FeAsS (P21/c, arsenopyrite) | experimental | density 6.1 g/cm³
Al2Si4O10(OH)2 (pyrophyllite) | experimental | density 2.863 g/cm³
ThO2 (Fm-3m, fluorite) | experimental | density 10.03 g/cm³
HgCl2 (Pnma) | experimental | density 5.42 g/cm³